Experiment gives MoS2 (approximate, three layers thick, transistor contact, with Al) a Schottky barrier for electrons of 7 meV.
Experiments find that Si (n-type Si, with PtSi) has a Schottky barrier for electrons of 880 meV.